Experimental results

Measurements on CdTe (double donor, Cd_i2+, for Cd interstitial) yield a defect level below the conduction band of 0.61 eV.
By experiment, one obtains for Si (for dislocation) a defect level below the conduction band of 0.63 eV.
Measurements on Si (electron trap, n-type, Mo in-diffused, for Mo) yield a defect level below the conduction band of 0.58 eV.
By experiment, one obtains for GaP (F-43m, zincblende, donor, P site, for O) a defect level below the conduction band of 0.9 eV.
By experiment, one obtains for Si (acceptor, for V-Au pair) a defect level below the conduction band of 0.2 eV.
By experiment, one obtains for Si (interstitial B, acceptor (-/0), negative-U, for B) a defect level below the conduction band of 0.35 eV.
By experiment, one obtains for SiC (P63mc, 6H, donor, V5+/V4+, for V) a defect level below the conduction band of 1.5 eV.
By experiment, one obtains for GaAs (electron trap ED1, n-type, for alpha As(glide-set) dislocation) a defect level below the conduction band of 0.68 eV.
By experiment, one obtains for Si (deep acceptor, for Au) a defect level below the conduction band of 0.54 eV.
Measurements on GaAs (donor, low doping, for Si) yield a defect level below the conduction band of 0.006 eV.
By experiment, one obtains for TiO2 (donor, approximate, for O vacancy) a defect level below the conduction band of 0.7 eV.
By experiment, one obtains for Si (for Fe-Pd pair) a defect level below the conduction band of 0.32 eV.
By experiment, one obtains for Ge (donor, substitutional, dilute limit, for P) a defect level below the conduction band of 0.012 eV.
Measurements on ZnSe (acceptor, Cu on Zn site, singly negative to neutral, for Cu) yield a defect level below the conduction band of 2 eV.
By experiment, one obtains for GaAs (off-centre substitutional O, second electron level (EL3), negative-U centre, for O) a defect level below the conduction band of 0.58 eV.
By experiment, one obtains for GaP (acceptor, one of two levels, for Ni) a defect level below the conduction band of 0.82 eV.
By experiment, one obtains for Si (acceptor, 0/-, irradiated n-type, for vacancy-oxygen pair) a defect level below the conduction band of 0.17 eV.
By experiment, one obtains for GaP (electron trap, nearest-neighbour Zn-O pair, for Zn-O complex) a defect level below the conduction band of 0.3 eV.
By experiment, one obtains for GaN (double donor, approximate, for Ga interstitial) a defect level below the conduction band of 0.8 eV.
By experiment, one obtains for C (Fd-3m, diamond, donor, (111) growth surface, for P) a defect level below the conduction band of 0.6 eV.
By experiment, one obtains for SiC (4H, Z1/2 centre, n-type 20 um epilayer, for C vacancy) a defect level below the conduction band of 0.65 eV.
By experiment, one obtains for Si (acceptor, for divacancy) a defect level below the conduction band of 0.23 eV.
Measurements on Si (acceptor, for vacancy-phosphorus pair) yield a defect level below the conduction band of 0.4 eV.
By experiment, one obtains for Si (acceptor, interstitial, for Os) a defect level below the conduction band of 0.22 eV.
Measurements on Ge (acceptor, for Pt) yield a defect level below the conduction band of 0.12 eV.
Measurements on C (diamond, donor, isolated neutral O, for O) yield a defect level below the conduction band of 2.6 eV.
Measurements on ZnO (film, acceptor or deep trap, for Cu, 298 K) yield a defect level below the conduction band of 2.5 eV.
By experiment, one obtains for SiC (P63mc, 4H, irradiated n-type, tentative assignment, for carbon vacancy-silicon vacancy pair) a defect level below the conduction band of 0.96 eV.
Measurements on Si (donor, interstitial Hf, doped in the melt, for Hf) yield a defect level below the conduction band of 0.4 eV.
Measurements on Ge (substitutional, acceptor, -/2- transition, for Au) yield a defect level below the conduction band of 0.21 eV.
By experiment, one obtains for GaN (deep level in Si-doped GaN, for Si) a defect level below the conduction band of 0.59 eV.
Measurements on SiC (6H, E1/E2 (S) centre, for carbon vacancy) yield a defect level below the conduction band of 0.45 eV.